[measured] Zn (for Zn): activation energy of diffusion = 94 kJ/mol
[measured] Zr (β, for N, 1193 to 1913 K): activation energy of diffusion = 128 kJ/mol
[measured] BeO (for Be, 1423 to 2073 K): activation energy of diffusion = 261.7 kJ/mol
[measured] Co (polycrystal, ferromagnetic range, for Ni, 1045 to 1321 K): activation energy of diffusion = 269.2 kJ/mol
[measured] Al (for Cu): activation energy of diffusion = 126 kJ/mol
[measured] Fe (α, highly purified Fe, low-moisture H2, for H): activation energy of diffusion = 6.99 kJ/mol
[measured] Ti (β, for O, 1223 to 1687 K): activation energy of diffusion = 202 kJ/mol
[measured] Al (for In, 715 to 929 K): activation energy of diffusion = 123 kJ/mol